- BaSi4O9 (P-6c2, powder, benitoite type, six shortest Ba-O bonds, all equal, for Ba-O): bond length (measured) 2.743 Å
- PbO2 (P42/mnm, rutile, for Pb-O): bond length (measured) 2.16 Å
- CoF2 (P42/mnm, rutile, two axial bonds of octahedron, for Co-F): bond length (measured) 2.027 Å
- PbF2 (cubic, for Pb-F): bond length (measured) 2.567 Å
- S (S8 crystal, for S-S): bond length (measured) 2.1 Å
- GdFeO3 (Pnma, shortest rare earth-O distance, for Gd-O): bond length (measured) 2.284 Å
- K6V3Mo10O40(H2O)13 (P-43m, α-Keggin-type, central VO4 tetrahedron, for V-O): bond length (measured) 1.64 Å
- O(HgI)2(HgOH)ClO4 (central oxonium O to Hg of HgOH, for Hg-O): bond length (measured) 1.99 Å
- Gd36Fe64 (amorphous, sputtered, for Fe-Fe): bond length (measured) 2.54 Å
- Al0.015V0.985O2 (M2 (monoclinic), tilted V(2) chain, for V-V): bond length (measured) 2.935 Å
- Pt(NH3)4PtI2(NH3)4(HSO4)4(H2O)2 (C2/m, Pt(IV)-I bond, for Pt-I): bond length (measured) 2.699 Å
- Co2SiO4 (modified spinel (β), average over polyhedra, for Si-O, 298 K): bond length (measured) 1.642 Å